formula & method & heat of adsorption [kcal/mol] \\
\hline
Cu (for CO) & experiment & 15 \\
Cu ((100) face, for CO, 77 K) & experiment & 14.5 \\
C (diamond, activated chemisorption, for H2) & experiment & 58 \\
C (powder, uncoated graphitized carbon, low coverage, for n-hexane, 373 to 423 K) & experiment & 10.4 \\
MnCl2 (zero surface coverage, for m-xylene, 413 to 433 K) & experiment & 14.2 \\
Pd ((111) face, stepped surface, for H2) & experiment & 23.8 \\
Ir (per H atom, polycrystalline filament, for H, 1500 K) & experiment & 66 \\
Ni (for C2H4) & experiment & 13 \\
Rh ((111) face, low coverage, molecular adsorption, for CO) & experiment & 32 \\
Ta (physisorption, for Xe) & experiment & 5.4 \\
Fe (dilute layer, chemisorption, for H2) & experiment & 32 \\
Ni (film, for CO, 298 K) & experiment & 33 \\
Pt ((111) face, for H) & experiment & 61 \\
Pt ((100) face, fcc, initial heat, low coverage, for CO) & experiment & 38 \\
Cr (initial differential heat, zero-coverage limit, for C2H4) & experiment & 102 \\
Ge (film, for O2, 298 K) & experiment & 131 \\
Ir ((110) face, M-H bond energy, relative to free H atoms, derived from H2 desorption energy, for H) & experiment & 63 \\
Cu2O (outgassed surface, for CO) & experiment & 20 \\
NiO (initial heat, fast chemisorption, for CO2) & experiment & 28 \\
C ((0001) face, graphite, submonolayer, 2D gas-solid condensation below 100 K, for Xe) & experiment & 5.5 \\
Ni ((100) face, for CO) & experiment & 30 \\
CoCl2 (zero surface coverage, for p-xylene, 323 to 353 K) & experiment & 11.6 \\
Pd (chemisorption, for H2) & experiment & 27 \\
Ni (film, initial value, falls with coverage, for O2, 298 K) & experiment & 107 \\